Experimental results

compound, source, Curie-Weiss temperature [K]
"NdFeSi (P4/nmm, PbFCl type)", measured, 20
Mn0.2Mg0.8Er2Se4, measured, 8
Mn5Ga7 (688 to 893 K), measured, -273
NH4NiCl3 (hexagonal), measured, -78